Values from experiment

By experiment, one obtains for CdCs2(PO3)4 (congruent) a melting point of 985 K.

Measurements on Si2Te3 yield a melting point of 1165 K.

Measurements on Al2O3 (sapphire) yield a melting point of 2327 K.

Measurements on H2O2 (solid) yield a melting point of 271.2 K.

Measurements on BaBr2 yield a melting point of 1127 K.

Measurements on NaOH yield a melting point of 592 K.

By experiment, one obtains for NbBe12 (body-centered tetragonal) a melting point of 1961 K.

By experiment, one obtains for BeF2 (B) a melting point of 825 K.

Measurements on GeO2 yield a melting point of 1380 K.

By experiment, one obtains for Mg(NO3)2(H2O)6 (monoclinic) a melting point of 363.1 K.

By experiment, one obtains for Sn (freezing point, ITS-90 fixed point) a melting point of 505.08 K.

Measurements on TaC yield a melting point of 4189 K.

Measurements on KCN yield a melting point of 907 K.

Measurements on Bi yield a melting point of 546 K.

By experiment, one obtains for TlNO3 a melting point of 484 K.

Measurements on BF3 yield a melting point of 144.5 K.

By experiment, one obtains for Zn4Sb3 a melting point of 841 K.

By experiment, one obtains for In (lower limit of tabulated liquid range) a melting point of 430 K.

Measurements on HgIn2Te4 yield a melting point of 980 K.

By experiment, one obtains for Sb a melting point of 903.89 K.

By experiment, one obtains for AgAlSe2 (I-42d, chalcopyrite) a melting point of 1220 K.

Measurements on Ta (commercially pure) yield a melting point of 3269 K.

Measurements on (SeS3N3)2SeCl6 yield a melting point of 358.6 K.

By experiment, one obtains for Cu2CdSnTe4 a melting point of 743 K.